Laboratory data

composition, source, melting point [K]
GaP, experimental, 1739